Laboratory data

formula, source, unit cell
"CeInAu (P-62m, powder, Fe2P type)", measured, c = 4.26 Å
"InTe (tetragonal, TlSe type)", measured, "a = 8.437 Å, c = 7.139 Å"
"CaHBr (P4/nmm, PbFCl type)", measured, "a = 3.858 Å, c = 7.911 Å"
WN2 (rhombohedral R3m), measured, "a = 2.89 Å, c = 16.4 Å"